formula, source, formation enthalpy [kJ/mol]
In2Cl4 (orthorhombic), experimental, -726
CoF2 (TiO2 type), experimental, -692
CrK(SO4)2(H2O)12 (298 K), experimental, -5777
TaC (298 K), experimental, -144.1
(NH4)2SO4 (298 K), experimental, -1180
"TiO (α-TiO, 298 K)", experimental, -519
"FeTiO3 (R-3, ilmenite, 298.15 K)", experimental, -1231.9
VN (cubic), experimental, -217
CaBr2 (298 K), experimental, -680.4
MgSO3 (298 K), experimental, -1007.8
"BaCO3 (α, 298 K)", experimental, -1192
WC (298 K), experimental, -41